Reported measurements

Task: give the experimental result for In2Te3 (298 K).
Answer: static permittivity 16

Task: give the experimental result for NaClO3 (constant stress, at 1 kHz, 301 K).
Answer: static permittivity 5.76

Task: give the experimental result for Ba0.97La0.02(Mg0.5W0.5)O3 (ceramic, microwave frequency).
Answer: static permittivity 20

Q: What static permittivity has been measured for Ca0.75Sm0.25Ti0.75Al0.25O3 (ceramic, microwave frequency)?
A: 51.